Laboratory data

MnTiO3 (R-3, ilmenite, shorter of two Ti-O distances, for Ti-O) was studied experimentally, and its bond length equals 1.86 Å.
As measured, MoO3 (Pnma, shortest (terminal) of six unequal bonds, for Mo-O) is found to have a bond length of 1.67 Å.
As measured, ScB2 (P6/mmm, AlB2 type, shortest metal-boron distance, from lattice constants, for Sc-B) is found to have a bond length of 2.529 Å.
CuH (P63mc, wurtzite, single apical bond, for Cu-H) was studied experimentally, and its bond length equals 1.729 Å.
CdS (shorter of two listed distances, for Cd-S) was studied experimentally, and its bond length equals 2.51 Å.
Cd(Hg2)2Hg3O4(CrO4)2 (P-1, Hg1-O5, mercuric site, for Hg-O) was studied experimentally, and its bond length equals 2.016 Å.
As measured, ZnO2 (Pa-3, pyrite, within the peroxide ion, for O-O) is found to have a bond length of 1.5 Å.
As measured, IrHo3I3 (P21/m, shortest, for Ho-Ir, 293 K) is found to have a bond length of 2.759 Å.
NiSn (P63/mmc, NiAs type, for Ni-Ni) was studied experimentally, and its bond length equals 2.58 Å.
Gd5Si4 (Pnma, powder, orthorhombic Gd5Si4 type, interslab Si-Si pairs, approximate, for Si-Si) was studied experimentally, and its bond length equals 2.76 Å.
As measured, Be (P63/mmc, hexagonal, shorter of two neighbour distances, for Be-Be) is found to have a bond length of 2.24 Å.
As measured, BeF2 (tetrahedral metal coordination, for Be-F) is found to have a bond length of 1.54 Å.
Pr (hexagonal, for Pr-Pr) was studied experimentally, and its bond length equals 3.63 Å.
As measured, Ti1.023S2 (P-3m1, CdI2 type, for Ti-S) is found to have a bond length of 2.427 Å.
As measured, PbSe (for Pb-Se) is found to have a bond length of 3 Å.
Ni3B7O13I (F-43c, powder, boracite type, four-coordinated B(1) site, for B-O) was studied experimentally, and its bond length equals 1.39 Å.
As measured, Na3AsS3 (for As-S) is found to have a bond length of 2.25 Å.
As measured, Be(OH)2 (for Be-O) is found to have a bond length of 1.63 Å.
FeSiF6(H2O)6 (R-3m, for Fe-O) was studied experimentally, and its bond length equals 2.146 Å.
As measured, CoZrF6 (R-3, powder, LiSbF6 type, for Zr-F, 50 K) is found to have a bond length of 2.01 Å.
As measured, IrSb3 (Im-3, skutterudite, for Ir-Sb, 298 K) is found to have a bond length of 2.62 Å.
As measured, Cd3As2 (P42/nmc, for Cd-As) is found to have a bond length of 2.6 Å.
Ba4SiAs4 (P-43n, for Si-As) was studied experimentally, and its bond length equals 2.39 Å.
As measured, Dy6C2OI9 (P6/m, shared edge between condensed octahedra, for Dy-Dy) is found to have a bond length of 3.1932 Å.
CaSiO3 (wollastonite, tetrahedron mean, site Si3, for Si-O) was studied experimentally, and its bond length equals 1.634 Å.
As measured, MnCaSi2O6 (bustamite, Mn(1) site, shortest in octahedron, for Mn-O) is found to have a bond length of 2.041 Å.
Ca5Si2O7(CO3)2 (P21/c, tilleyite, shortest of several, Si(1)-O(11), for Si-O) was studied experimentally, and its bond length equals 1.588 Å.
As measured, As (R-3m, grey, A7, for As-As, 293 K) is found to have a bond length of 2.518 Å.
As measured, H2O (ice Ih, hydrogen-bonded O-O distance, for O-O, along c, 223 K) is found to have a bond length of 2.759 Å.
As measured, Am2Zr2O7 (Fd-3m, pyrochlore, shorter of two Am-O distances, for Am-O) is found to have a bond length of 2.31 Å.
As measured, CsBH4 (Fm-3m, face-centred cubic, for Cs-B) is found to have a bond length of 3.72 Å.
(NH4)2Zn(NH3)2(CrO4)2 (O bound to Zn, for Cr-O) was studied experimentally, and its bond length equals 1.67 Å.